Experimental results

Measurements on CdIn2S4 (cadmoindite) yield a density of 4.85 g/cm³.